Values from experiment

compound & method & density [g/cm³] \\
\hline
BaSO4 (Pnma, barite) & experiment & 4.472 \\
BaUO3 (perovskite type) & experiment & 8.324 \\
NaI (277 K) & experiment & 3.665 \\
CaAl4O7 & experiment & 2.9 \\
In(OH)3 (dzhalindite) & experiment & 4.45 \\
Cu (printed as specific gravity) & experiment & 8.85 \\
H2MnAl(PO4)2(OH)(H2O)6 (sinkankasite, measured specific gravity) & experiment & 2.27 \\
B(OH)3 & experiment & 1.5172 \\